Values from experiment

Experiments find that Fe0.247Ni0.753 (polycrystal, for W) has a diffusion prefactor D0 of 10.69 cm²/s.
Experiment gives Zr (α, for H, 330 to 970 K) a diffusion prefactor D0 of 0.04 cm²/s.
Experiment gives Fe (for Al) a diffusion prefactor D0 of 1.8 cm²/s.
Experiments find that Fe (polycrystal, α, paramagnetic, for Fe, 1048 to 1087 K) has a diffusion prefactor D0 of 118 cm²/s.
Experiments find that Ti (dilute, for Nb, 1173 to 1523 K) has a diffusion prefactor D0 of 0.0012 cm²/s.
Experiments find that Ti (polycrystal, β, first of two Arrhenius terms, for Mo, 1173 to 1873 K) has a diffusion prefactor D0 of 0.008 cm²/s.
Experiment gives Ti (Im-3m, β (bcc), low-temperature range of non-Arrhenius data, for Sc, 1173 to 1523 K) a diffusion prefactor D0 of 0.0021 cm²/s.
Experiments find that Al (for Al) has a diffusion prefactor D0 of 0.047 cm²/s.
Experiments find that Ti0.9Fe0.1 (for Fe, 1123 to 1523 K) has a diffusion prefactor D0 of 2.14 cm²/s.
Experiment gives Pd (fcc, for Pd) a diffusion prefactor D0 of 0.21 cm²/s.
Experiment gives KC8 (stage-1 graphite intercalation compound, liquid-like disordered K layer, for K, 623 to 698 K) a diffusion prefactor D0 of 0.0016 cm²/s.
Experiments find that GaAs (undoped starting material, excess As pressure, for Sn, 1123 to 1373 K) has a diffusion prefactor D0 of 3.2 cm²/s.
Experiments find that Fe (for Mn, 973 to 1033 K) has a diffusion prefactor D0 of 1.49 cm²/s.
Experiment gives Mo0.39Pd0.61 (chemical interdiffusion, for Mo, 1273 to 1873 K) a diffusion prefactor D0 of 5.5e-05 cm²/s.
Experiment gives Ni0.737Sb0.263 (Fm-3m, β, DO3 (Fe3Si type), for Ni, 873 to 1273 K) a diffusion prefactor D0 of 0.00063 cm²/s.
Experiments find that Ni0.451Al0.549 (β, for In, 1273 to 1673 K) has a diffusion prefactor D0 of 1.02e-07 cm²/s.
Experiment gives InSb (for F) a diffusion prefactor D0 of 22 cm²/s.
Experiments find that NaCl (for Ca, 703 to 1023 K) has a diffusion prefactor D0 of 0.0006 cm²/s.
Experiments find that Ti0.5U0.5 (γ, chemical interdiffusion, for Ti-U, 1223 to 1348 K) has a diffusion prefactor D0 of 0.0095 cm²/s.
Experiments find that ZnO (for O, 1213 to 1414 K) has a diffusion prefactor D0 of 1.2e-10 cm²/s.
Experiment gives GaAs (anomalous diffusion, for Cd, 1123 to 1423 K) a diffusion prefactor D0 of 0.05 cm²/s.
Experiment gives Fe (Fm-3m, γ, for Fe, 1429 to 1622 K) a diffusion prefactor D0 of 0.22 cm²/s.
Experiment gives LiNbO3 (for Yb, along c, 1203 to 1403 K) a diffusion prefactor D0 of 9.7e-08 cm²/s.
Experiment gives Ne (solid, for Ne) a diffusion prefactor D0 of 0.15 cm²/s.
Experiments find that AgCl (for Mn, 573 to 703 K) has a diffusion prefactor D0 of 7.71 cm²/s.
Experiments find that Cr0.0349Zr0.9651 (polycrystal, for Zr, 1196 to 1518 K) has a diffusion prefactor D0 of 0.0205 cm²/s.
Experiments find that CuZn (β-brass, effective value, ordered, long-range order 0.78-0.92, for Cu, 565 to 654 K) has a diffusion prefactor D0 of 80 cm²/s.
Experiment gives Fe0.791Cr0.209 (for Fe, 848 to 927 K) a diffusion prefactor D0 of 0.65 cm²/s.
Experiments find that Be (P63/mmc, hcp, for Be, along c) has a diffusion prefactor D0 of 0.6 cm²/s.
Experiment gives Al (chemical diffusion, 0.5 at% Ag, for Ag, 773 to 868 K) a diffusion prefactor D0 of 0.21 cm²/s.
Experiment gives CdTe (Te-saturated crystals, for Te, 783 to 1203 K) a diffusion prefactor D0 of 0.000166 cm²/s.
Experiments find that Fe0.527Al0.473 (polycrystal, for Co) has a diffusion prefactor D0 of 6300 cm²/s.